Task: give the experimental result for Ag (film, electrodeposited, annealed 2 h at 200 C).
Answer: resistivity 1.7 μΩ cm

Task: give the experimental result for Cu (ideal resistivity, 150 K).
Answer: resistivity 0.7 μΩ cm